Li2SiO3 (O 1s, bridging oxygen, crystalline, C 1s at 284.8 eV, for O) by measurement -> core-level binding energy 532.4 eV
YBa2Cu3O6.05 (tetragonal, 5p3/2, relative to Fermi level, for Ba) by measurement -> core-level binding energy 13.7 eV
Cr2O3 (2p3/2, thermally grown oxide, for Cr) by measurement -> core-level binding energy 576.8 eV
Rh2O3 (O 1s, referenced to adventitious C 1s at 284.6 eV, for O) by measurement -> core-level binding energy 530 eV
Bi (5d5/2, for Bi) by measurement -> core-level binding energy 24 eV
Si (2p, elemental Si signal in film depth profile, for Si) by measurement -> core-level binding energy 99 eV
B (B 1s, pure boron, referenced to C 1s at 285.0 eV, for B) by measurement -> core-level binding energy 187.8 eV
Ag0.75Au0.25 (4f5/2, for Au) by measurement -> core-level binding energy 87.7 eV
CuO (film, 2p3/2, layer on TiO2 nanorods annealed at 400 C, for Cu) by measurement -> core-level binding energy 933.3 eV
NaCuO2 (2p, relative to highest occupied level, for Cu) by measurement -> core-level binding energy 933.2 eV
RbI (3p1/2, for I) by measurement -> core-level binding energy 930.3 eV
WO3 (powder, monoclinic, 4f5/2, W6+, for W) by measurement -> core-level binding energy 38 eV